| formula | activation energy of diffusion [eV], lab-measured |
|---|---|
| Fe (lattice diffusion, for P) | 3.4409 |